Laboratory data

Bi (atomisation enthalpy at 298 K, 298 K) was studied experimentally, and its cohesive energy equals 209.6 kJ/mol. K (atomization enthalpy of standard state, 298 K) was studied experimentally, and its cohesive energy equals 89.6 kJ/mol. As measured, Bi (enthalpy of atomization at 25 C, 298 K) is found to have a cohesive energy of 207 kJ/mol. CaF2 was studied experimentally, and its cohesive energy equals 1548 kJ/mol. As measured, Ge (enthalpy of formation of gaseous atoms at 298 K, 298 K) is found to have a cohesive energy of 376.6 kJ/mol. As measured, Ca (enthalpy of atomization at 298.15 K, 298.15 K) is found to have a cohesive energy of 178.2 kJ/mol. As measured, Zn (enthalpy of atomisation at 25 C, 298 K) is found to have a cohesive energy of 130 kJ/mol. AgBr (298 K) was studied experimentally, and its cohesive energy equals 496.8 kJ/mol. As measured, Fe is found to have a cohesive energy of 415 kJ/mol. PbCl2 (standard enthalpy of atomisation at 298 K, 298 K) was studied experimentally, and its cohesive energy equals 797.8 kJ/mol. Se (enthalpy of atomization at 298 K, 298 K) was studied experimentally, and its cohesive energy equals 233 kJ/mol. Cd (standard enthalpy of atomisation) was studied experimentally, and its cohesive energy equals 113 kJ/mol.